{"formula": "YbFe4Sb12 (polycrystal, filled skutterudite, fit above 100 K)", "source": "lab-measured", "Curie-Weiss temperature [K]": 40}
{"formula": "TmS", "source": "lab-measured", "Curie-Weiss temperature [K]": -25}
{"formula": "Ba2YMoO6 (Fm-3m, double perovskite)", "source": "lab-measured", "Curie-Weiss temperature [K]": -219}
{"formula": "U2Ga3 (U2Ga3 type)", "source": "lab-measured", "Curie-Weiss temperature [K]": 19}
{"formula": "Na2CoFeF7", "source": "lab-measured", "Curie-Weiss temperature [K]": -100}
{"formula": "(NH4)Fe3(SO4)2(OH)6 (R-3m, jarosite, deuterated sample)", "source": "lab-measured", "Curie-Weiss temperature [K]": -640}
{"formula": "SrFe4Sb12 (Im-3, filled skutterudite, Curie-Weiss fit above 200 K)", "source": "lab-measured", "Curie-Weiss temperature [K]": 53}
{"formula": "V7O13 (paramagnetic state)", "source": "lab-measured", "Curie-Weiss temperature [K]": -38}
{"formula": "NdCo2B2", "source": "lab-measured", "Curie-Weiss temperature [K]": 40}
{"formula": "TbIr4B4 (P42/n, NdCo4B4 type)", "source": "lab-measured", "Curie-Weiss temperature [K]": 6}
{"formula": "Y2Ir2O7 (Fd-3m, pyrochlore)", "source": "lab-measured", "Curie-Weiss temperature [K]": -138}
{"formula": "Co1.4Zn0.6TiO4 (Fd-3m, ceramic, spinel, Curie-Weiss fit 77 to 300 K)", "source": "lab-measured", "Curie-Weiss temperature [K]": -49}
{"formula": "Gd6Mn23", "source": "lab-measured", "Curie-Weiss temperature [K]": -90}
{"formula": "Pd0.54In0.46 (Curie-Weiss fit with added temperature-independent term)", "source": "lab-measured", "Curie-Weiss temperature [K]": -9}
{"formula": "GdCrO3", "source": "lab-measured", "Curie-Weiss temperature [K]": -20}
{"formula": "RbMnCl3 (130 to 300 K)", "source": "lab-measured", "Curie-Weiss temperature [K]": -193}
{"formula": "Th0.60U0.40Co2Ge2 (I4/mmm, polycrystal, ThCr2Si2 type)", "source": "lab-measured", "Curie-Weiss temperature [K]": -180}
{"formula": "NpAs2 (P4/nmm, ZrSiS type)", "source": "lab-measured", "Curie-Weiss temperature [K]": 53}
{"formula": "Gd4Au (amorphous, splat-cooled foil, high-temperature Curie-Weiss fit)", "source": "lab-measured", "Curie-Weiss temperature [K]": 164}
{"formula": "Gd1.01S0.95", "source": "lab-measured", "Curie-Weiss temperature [K]": -102}
{"formula": "Pr0.71Ca0.29MnO3 (fit to high-temperature paramagnetic data)", "source": "lab-measured", "Curie-Weiss temperature [K]": 105}
{"formula": "Yb0.991Fe4Sb12 (Im-3, filled skutterudite)", "source": "lab-measured", "Curie-Weiss temperature [K]": 50}
{"formula": "FeCl2 (R-3m, CdCl2 type, along c)", "source": "lab-measured", "Curie-Weiss temperature [K]": 21}
{"formula": "Yb2(SO4)3(H2O)8 (C2/c, polycrystal, Curie-Weiss fit above 60 K, up to 293 K)", "source": "lab-measured", "Curie-Weiss temperature [K]": -42}
{"formula": "HoCo2Ge2", "source": "lab-measured", "Curie-Weiss temperature [K]": -10}
{"formula": "UBe13", "source": "lab-measured", "Curie-Weiss temperature [K]": -68}
{"formula": "CuMg0.5Mn1.5O4 (spinel, treated at 700 C in N2, cooled very slowly)", "source": "lab-measured", "Curie-Weiss temperature [K]": 75}
{"formula": "U0.9Y0.1Ga2 (P6/mmm, AlB2 type)", "source": "lab-measured", "Curie-Weiss temperature [K]": 105}
{"formula": "DyS", "source": "lab-measured", "Curie-Weiss temperature [K]": -56}
{"formula": "CuBr2 (monoclinic)", "source": "lab-measured", "Curie-Weiss temperature [K]": -246}
{"formula": "CoCl2 (hexagonal layer)", "source": "lab-measured", "Curie-Weiss temperature [K]": 38}
{"formula": "TbAl1.6Ni0.4", "source": "lab-measured", "Curie-Weiss temperature [K]": 53}